According to lab measurements, Ni3Al (Pm-3m, L1_2) has a melting point of 1400 °C.